Measured properties

SiO2 (P42/mnm, stishovite, mean of SiO6 octahedron, for Si-O) was studied experimentally, and its bond length equals 1.78 Å.